formula, source, activation energy of diffusion [eV]
"Si (low dopant concentration, for P)", experimental, 3.69
"InSb (concentration dependence not taken into account, for Cd)", experimental, 1.1
"Ge (for As, 973 to 1173 K)", experimental, 2.39
"Cu (at 29.08% Zn in Cu, for Zn)", experimental, 1.8
"Si (migration of the divacancy as a unit, from reorientation of its axis, for divacancy)", experimental, 1.3
Mg (for Mg), experimental, 1.4
"KCl (vacancy pair contribution only, for Cl)", experimental, 2.49
"Fe (Fm-3m, γ, for O, 1173 to 1573 K)", experimental, 1.7476